Measured properties

CuCe3GeS7 (hexagonal, calculated from X-ray cell) by measurement -> density 4.909 g/cm³
Ca4MgB12As2O28(H2O)18 (teruggite) by measurement -> density 2.149 g/cm³
P4O3S6 (P21/m, monoclinic) by measurement -> density 2.13 g/cm³
FeSO4(H2O)5 (siderotil, triclinic) by measurement -> density 2.2 g/cm³